UCoGe has a band gap of 0 eV. It is a metal.

For Zr2Co, the band gap is zero.